Measurements on TiC yield a Young's modulus of 437 GPa.